Values from experiment

## K2ZrF6 (monoclinic)
Experimental results
density: 3.58 g/cm³

## Al2SiO5 (andalusite, specific gravity)
Experimental results
density: 3.2 g/cm³